Reported measurements

## CdS (P63mc, at 589 nm, wurtzite, rc (effective), unclamped)
Measured results
Pockels coefficient: 4 pm/V

## CdS (at 1150 nm, hexagonal 6mm, r51)
Measured results
Pockels coefficient: 2 pm/V

## PbTiO3 (at 633 nm, tetragonal, r13, clamped)
Measured results
Pockels coefficient: 13.8 pm/V

## PbTiO3 (at 633 nm, r33, clamped (high frequency))
Measured results
Pockels coefficient: 5.9 pm/V

## GaAs (at 10600 nm, r41, unclamped, sign not determined)
Measured results
Pockels coefficient: 1.6 pm/V

## KH2PO4 (I-42d, tetragonal, r63, unclamped)
Measured results
Pockels coefficient: -10.5 pm/V

## BaTiO3 (at 632.8 nm, 4mm, r51, clamped)
Measured results
Pockels coefficient: 730 pm/V

## GaAs (r41)
Measured results
Pockels coefficient: 1.43 pm/V

## ZnS (cubic, r41)
Measured results
Pockels coefficient: 2 pm/V

## ZnS (at 10600 nm, r41)
Measured results
Pockels coefficient: 2 pm/V

## LiNbO3 (at 632.8 nm, 3m, r33, clamped)
Measured results
Pockels coefficient: 30.8 pm/V

## Ba0.25Sr0.75Nb2O6 (at 633 nm, tetragonal, r33, unclamped (low frequency))
Measured results
Pockels coefficient: 1340 pm/V

## KH2PO4 (r63, unclamped, 546-633 nm)
Measured results
Pockels coefficient: -10.5 pm/V

## LiNbO3 (at 633 nm, r51, clamped (high frequency))
Measured results
Pockels coefficient: 28 pm/V

## CdSe (at 3390 nm, hexagonal, r33, clamped)
Measured results
Pockels coefficient: 4.3 pm/V

## LiNbO3 (R3c, at 633 nm, r22, clamped, near-stoichiometric)
Measured results
Pockels coefficient: 4.5 pm/V

## Pb0.86La0.14(Zr0.30Ti0.70)0.965O3 (ceramic, linear coefficient r_c)
Measured results
Pockels coefficient: 112 pm/V

## ZnS (F-43m, at 400 nm, sphalerite, r41, unclamped)
Measured results
Pockels coefficient: 1.1 pm/V

## CdTe (at 10600 nm, cubic, point group -43m, r41, 298 K)
Measured results
Pockels coefficient: 6.8 pm/V

## KH2PO4 (longitudinal)
Measured results
Pockels coefficient: 11 pm/V

## NH4H2PO4 (r63, clamped, 298 K)
Measured results
Pockels coefficient: 5.5 pm/V

## KNbO3 (orthorhombic perovskite (mm2), r33)
Measured results
Pockels coefficient: 64 pm/V

## Bi12SiO20 (effective coefficient)
Measured results
Pockels coefficient: 5 pm/V

## SiO2 (quartz, r41, unclamped, 298 K)
Measured results
Pockels coefficient: 0.2 pm/V